Reported measurements

V39Fe8Ti26.5Cr26.5 (Im-3m, bcc) was studied experimentally, and its unit cell equals a = 3.034 Å.